Laboratory data

As measured, TbFeSi3 (for Tb) is found to have an effective paramagnetic moment of 9.36 μB.
Pr0.7Ca0.3Ba2Cu3O7 (nominal oxygen content, for Pr) was studied experimentally, and its effective paramagnetic moment equals 3.01 μB.